Experimental results

Researchers measured Pb (atomisation enthalpy at 298 K, 298 K) and found that its cohesive energy is 195 kJ/mol.